Experiment gives Si (bulk, 298 K) a thermal conductivity of 145 W/(m K).
Experiment gives BeO (crucible material) a thermal conductivity of 170 W/(m K).
Experiment gives Al2O3 (α, approximate) a thermal conductivity of 30 W/(m K).
Experiment gives KAl3Si3O10(OH)2 (polycrystal, muscovite, mixed-orientation aggregate, average) a thermal conductivity of 2.35 W/(m K).
Experiment gives S (amorphous, contains a little crystalline sulfur, 173 K) a thermal conductivity of 0.173 W/(m K).
Experiment gives FeSi2 (polycrystal, β, ball-milled and hot-pressed at 900 C, no second phase added, 298 K) a thermal conductivity of 5 W/(m K).
Experiment gives Ge (lattice part, doped to Seebeck 200 uV/K, 298 K) a thermal conductivity of 63 W/(m K).
Experiments find that KGd(WO4)2 (undoped, 298 K) has a thermal conductivity of 3.3 W/(m K).
Experiments find that WC has a thermal conductivity of 84.02 W/(m K).
Experiments find that FeSi2 (polycrystal, β, ball-milled and hot-pressed at 900 C, no second phase added, 298 K) has a thermal conductivity of 5.5 W/(m K).
Experiments find that CaSO4 (anhydrite, approximate value for the rock-forming mineral) has a thermal conductivity of 4.8 W/(m K).
Experiment gives Pt0.95Ir0.05 (273 K) a thermal conductivity of 42 W/(m K).
Experiments find that IrSb3 (Im-3, polycrystal, skutterudite, hot-pressed, 298 K) has a thermal conductivity of 17.7 W/(m K).
Experiment gives AlN (bulk, highest reported value, 298 K) a thermal conductivity of 340 W/(m K).
Experiment gives MgO (ceramic, 298 K) a thermal conductivity of 51 W/(m K).
Experiments find that SiC (ceramic, hot pressed) has a thermal conductivity of 110 W/(m K).